Measured properties

Q: What diffusion prefactor D0 has been measured for Co0.7Ni0.3 (polycrystal, paramagnetic region, for Co, 1323 to 1523 K)?
A: 0.78 cm²/s.

Q: What diffusion prefactor D0 has been measured for Mo0.06U0.94 (γ, interdiffusion, for Mo, 1123 to 1323 K)?
A: 20 cm²/s.

Q: What diffusion prefactor D0 has been measured for Ni0.789Co0.211 (for Co, 1436 to 1666 K)?
A: 0.33 cm²/s.

Task: give the experimental result for Ni0.76Al0.24 (ordered Ni3Al, interdiffusion, Boltzmann-Matano, for Al).
Answer: diffusion prefactor D0 1.18 cm²/s

Task: give the experimental result for Zn0.988Al0.012 (for Zn, along c).
Answer: diffusion prefactor D0 0.01 cm²/s

Q: What diffusion prefactor D0 has been measured for Al2O3 (chemically polished or Ar ion milled, for O)?
A: 562 cm²/s.

Q: What diffusion prefactor D0 has been measured for Fe (bcc, for Fe)?
A: 2 cm²/s.

Q: What diffusion prefactor D0 has been measured for InSb (for Cd, 523 to 773 K)?
A: 1e-05 cm²/s.

Task: give the experimental result for Ti0.95U0.05 (γ, interdiffusion, for Ti, 1223 to 1348 K).
Answer: diffusion prefactor D0 0.00046 cm²/s

Q: What diffusion prefactor D0 has been measured for Ti (α, for C, 873 to 1073 K)?
A: 0.00079 cm²/s.

Task: give the experimental result for Si (amorphous, formed by ion implantation, H below 0.06 at.%, for H).
Answer: diffusion prefactor D0 22000 cm²/s

Task: give the experimental result for Co0.9974Si0.0026 (for Ni, 1465 to 1570 K).
Answer: diffusion prefactor D0 0.1 cm²/s